formula & method & Curie-Weiss temperature [K] \\
\hline
K4MnCl6 (R-3c, powder, K4CdCl6 type, fit between 13 and 80 K) & experiment & -6 \\
NpB2 (polycrystal, hexagonal, approximate, Curie-Weiss fit 140-180 K) & experiment & 82 \\
Ag5V3F14 (powder) & experiment & -34 \\
NpB4 (P4/mbm, ThB4 type, approximate) & experiment & -30 \\
RbFeCl3 (fit above 85 K, in the basal plane) & experiment & 10 \\
CeMgZn2 (Fm-3m, polycrystal, Heusler-type cubic, fit above 100 K) & experiment & -73 \\
PtMnSb & experiment & 670 \\
CoGeO3 (C2/c, monoclinic) & experiment & -14 \\
V2O3F (P42/mnm, rutile) & experiment & -70 \\
Er (fit over 100-300 K) & experiment & 40 \\
UNSe (P4/nmm, PbFCl type) & experiment & 43 \\
Eu2O3 (180 to 673 K) & experiment & -135 \\